Laboratory data

Mo (powder, 298 K) | lab-measured | unit cell a = 3.147 Å
B (hexagonal, 298 K) | lab-measured | unit cell a = 4.908 Å, c = 12.567 Å
HgTe (298 K) | lab-measured | unit cell a = 6.458 Å
CaCO3 (aragonite) | lab-measured | unit cell a = 5.72 Å, b = 4.94 Å, c = 7.94 Å